Reported measurements

formula	heat capacity (experimental) [J/(mol K)]
Mg (at STP)	25
TiO (Fm-3m, halite type)	40
Al (listed as constant-volume value, 298 K)	24
Ta (298 K)	26
RbO2 (298.15 K)	78
Ag (99.9% Ag, 298 K)	26
Sc	24
Si3N4 (hexagonal, 293 K)	100
Na2WO4 (299.87 K)	140
Al (99.5% Al, 293 K)	25
Mo2S3	109
LiCl (298.15 K)	48
Si (Fd-3m, diamond, 293 K)	19
Rb	28
CuCl (298 K)	49
Bi2O3 (monoclinic, 298 K)	114
H2O (ice Ih, 273.15 K)	38
C (Fd-3m, film, diamond, CVD film, 60-170 um thick, 296 K)	6
Au (mean over the range, 291 to 373 K)	26
BaY2F8 (monoclinic)	230
Al2SiO5 (kyanite, 298 K)	122
Mn3O4 (298.15 K)	139
Pb (300 K)	27
ReO3 (298 K)	74
BN (cubic (β))	17
GeO2 (298.15 K)	50
CaSO4(H2O)2 (289 to 319 K)	187
Rb (Im-3m, bcc, 293.15 K)	31
NaCl (granulated salt)	51
CoSO4 (α, 298.15 K)	103
Mn (mean over temperature range, 287 to 370 K)	28
AlN (mean over 0-100 C, 273 to 373 K)	34